Reported measurements

Ga2O3 (film, 3.2e+15 carriers per cm³, Si-doped, grown by halide vapour phase epitaxy, 298 K) | measured | electron mobility 149 cm²/(V s)
SnO2 (film, 4e+20 carriers per cm³, oxygen-deficient SnOx doped with 1.4 mol% Sb, spray-deposited) | measured | electron mobility 15 cm²/(V s)
InP (maximum (intrinsic or purest) value, 300 K) | measured | electron mobility 5370 cm²/(V s)
Si (Fd-3m, diamond, guide value, 300 K) | measured | electron mobility 1500 cm²/(V s)